SrCO3 (Pnma, at 589 nm, strontianite, least principal value) by measurement -> refractive index 1.5
Ca5(PO4)3F (P63/m, at 589 nm, fluorapatite, flux-grown, near stoichiometric, in the basal plane) by measurement -> refractive index 1.6